Laboratory data

composition	cohesive energy (lab-measured) [kcal/mol]
Rh (Fm-3m, fcc, atomization enthalpy at 298 K, 298 K)	133
Be (heat of atomisation at 298 K, 298 K)	78